- CrB (orthorhombic): melting point (measured) 2100 °C
- TiB (orthorhombic): melting point (measured) 2190 °C
- V (cubic): melting point (measured) 1890 °C
- Mg23Th6: melting point (measured) 772 °C